Experimental results

According to lab measurements, Al (for Cs, 453 to 573 K) has an activation energy of diffusion of 99 kJ/mol.
In the laboratory, Fe (α, interdiffusion, 0.6-4.6 at.% As, for As, 1223 to 1653 K) shows an activation energy of diffusion of 219.8 kJ/mol.
In the laboratory, AgI (α, for Ag, 451 to 701 K) shows an activation energy of diffusion of 9.45 kJ/mol.
According to lab measurements, Cu0.855Sn0.145 (β, intrinsic diffusion coefficient, for Cu, 874 to 993 K) has an activation energy of diffusion of 103 kJ/mol.
According to lab measurements, Pb (fcc, for Pb) has an activation energy of diffusion of 101.3 kJ/mol.
According to lab measurements, Co0.3Ni0.7 (intrinsic diffusion in concentration gradient, for Ni, 1263 to 1423 K) has an activation energy of diffusion of 268 kJ/mol.
According to lab measurements, Si (for Li, 700 to 1100 K) has an activation energy of diffusion of 62.7 kJ/mol.
According to lab measurements, Zr (α, chemical diffusion, for N, 923 to 1123 K) has an activation energy of diffusion of 226.7 kJ/mol.
According to lab measurements, Pd (fcc, for H) has an activation energy of diffusion of 24 kJ/mol.
According to lab measurements, MgO (polycrystal, volume diffusion, 100 ppm Ca-doped, sintered at 1550 C, for O, 1523 to 1724 K) has an activation energy of diffusion of 769.9 kJ/mol.
In the laboratory, Si (for B) shows an activation energy of diffusion of 333 kJ/mol.
According to lab measurements, Fe (Im-3m, bcc, interstitial solute, for C) has an activation energy of diffusion of 84.1 kJ/mol.
According to lab measurements, Ta (combined data from several sources, for N, 483 to 1673 K) has an activation energy of diffusion of 158.48 kJ/mol.
In the laboratory, Al0.9814Cu0.0186 (polycrystal, for Zn, 779 to 844 K) shows an activation energy of diffusion of 125.2 kJ/mol.
In the laboratory, Fe0.874Cr0.126 (for Fe, 953 to 1093 K) shows an activation energy of diffusion of 244.9 kJ/mol.
According to lab measurements, Nb (tritium, for T) has an activation energy of diffusion of 13.02 kJ/mol.